Values from experiment

Al2O3 (amorphous, film, average field, 25 nm ALD film in MOSFET) by measurement -> breakdown field 10.8 MV/cm
NaI (optical-frequency field of CO2 laser, not d.c.) by measurement -> breakdown field 0.79 MV/cm